Measurements on Al2O3 (theoretical full density) yield a density of 3.98 g/cm³.
Measurements on Pb5(VO4)3Cl (vanadinite) yield a density of 6.95 g/cm³.
Measurements on LaF3 (208 K) yield a density of 5.962 g/cm³.
Measurements on Th7S12 (P63/m, Th7S12 type, X-ray density, S/Th = 1.71) yield a density of 7.85 g/cm³.
By experiment, one obtains for TaF5 a density of 5 g/cm³.
Measurements on Th3Ge2 (P4/mbm, Th3Si2 type) yield a density of 10.54 g/cm³.
Measurements on ZrSi2 (orthorhombic) yield a density of 4.88 g/cm³.
By experiment, one obtains for PbTe (Fm-3m, polycrystal, rock-salt, n-type, halogen-doped, hot-pressed, maximum density reached, 298 K) a density of 8.2 g/cm³.